In the laboratory, NiAl3 shows a microindentation hardness of 770 kgf/mm².